As measured, CaCO3 (aragonite, at about 100 Hz, along c) is found to have a static permittivity of 6.
As measured, BaTiO3 (film, at 1 MHz, 298 K) is found to have a static permittivity of 173.
CaZrO3 (ceramic, perovskite) was studied experimentally, and its static permittivity equals 28.
As measured, BaTi4O9 (ceramic, at 7 GHz) is found to have a static permittivity of 38.
As measured, NaClO4 (powder, at 63 MHz, powder value converted to compact solid, 291 K) is found to have a static permittivity of 5.4.
As measured, CaTi0.35Mg0.2167Nb0.4333O3 (ceramic, microwave frequency) is found to have a static permittivity of 44.
Sr3TaGa3Si2O14 (Ca3Ga2Ge4O14 type, along c) was studied experimentally, and its static permittivity equals 18.
As measured, SiO2 (amorphous, fused silica, microwave substrate value) is found to have a static permittivity of 3.8.
SiO2 (amorphous, at 1 MHz, fused silica, 298 K) was studied experimentally, and its static permittivity equals 3.8.
Y3Fe5O12 (Ia-3d, ceramic, garnet, over 97% dense) was studied experimentally, and its static permittivity equals 16.
CaCO3 (1 to 10 kHz, along c, 293 K) was studied experimentally, and its static permittivity equals 8.
NaNO2 (along b, 298 K) was studied experimentally, and its static permittivity equals 8.
As measured, MgO (at 10 kHz, 298 K) is found to have a static permittivity of 9.7.
Si3N4 (film, CVD film) was studied experimentally, and its static permittivity equals 5.5.
As measured, InP (semi-insulating, at 5-18 GHz, 300 K) is found to have a static permittivity of 13.
As measured, BaTiO3 (ceramic, perovskite, maximum, at grain size about 0.9 um) is found to have a static permittivity of 5000.